## Si0.82Ge0.18 (film, n-type, donors 1.36e19 cm-3, strained on Si, MBE, in-plane, 295 K)
Experimental results
electron mobility: 70 cm²/(V s)

## GaAs (5e+14 carriers per cm³, typical high-purity Bridgman-grown; listed density is impurity atoms)
Experimental results
electron mobility: 8000 cm²/(V s)

## InP (F-43m, film, 2.5e+14 carriers per cm³, zincblende, n-type VPE layer, Hall, 300 K)
Experimental results
electron mobility: 5370 cm²/(V s)

## Bi2Se3 (film, 7.4e+19 carriers per cm³, layered platelet PLD film, 298 K)
Experimental results
electron mobility: 81.4 cm²/(V s)

## Sn (gray tin (α), L6 band electrons, not the lowest minimum, 100 K)
Experimental results
electron mobility: 1600 cm²/(V s)

## Ga0.906Ge0.094N0.938 (film, 1.3e+18 carriers per cm³, wurtzite, n-type, polycrystalline, sputtered at 400 C, 120 W, Hall)
Experimental results
electron mobility: 7 cm²/(V s)

## Si (6.8e+15 carriers per cm³, majority carriers, n-type Czochralski, dopant-compensated)
Experimental results
electron mobility: 500 cm²/(V s)

## GaP (F-43m, 2e+16 carriers per cm³, zincblende, epitaxially grown, 300 K)
Experimental results
electron mobility: 150 cm²/(V s)

## GaN (film, undoped n-type, normal growth, Hall)
Experimental results
electron mobility: 300 cm²/(V s)

## GaAs (doped n-type, plasma frequency 49 cm-1, Hall)
Experimental results
electron mobility: 3800 cm²/(V s)

## Cd0.9Zn0.1Te (high purity, 300 K)
Experimental results
electron mobility: 1350 cm²/(V s)

## In2O3 (film, approximate, crystalline film deposited at room temperature, Hall)
Experimental results
electron mobility: 34 cm²/(V s)

## Mg0.01Zn0.99O (film, 2.4e+19 carriers per cm³, wurtzite, n-type, MOCVD film on sapphire)
Experimental results
electron mobility: 9.33 cm²/(V s)

## AlN (film, n-type, Si-doped heteroepilayer on SiC, maximum, 300 K)
Experimental results
electron mobility: 242 cm²/(V s)

## GaAs (intrinsic, 290 K)
Experimental results
electron mobility: 7600 cm²/(V s)

## CuInSe2 (4.8e+15 carriers per cm³, n-type, ionized impurities 1e17 cm-3)
Experimental results
electron mobility: 360 cm²/(V s)